Reported measurements

Ag (Fm-3m, fcc, bulk value) | measured | Debye temperature 225 K
BN (F-43m, sphalerite, approximate) | measured | Debye temperature 1900 K
KCl (sylvite) | measured | Debye temperature 230 K
Zn (from anisotropic mean square displacement at 4.2-47 K, two-temperature Debye model, in the basal plane) | measured | Debye temperature 242 K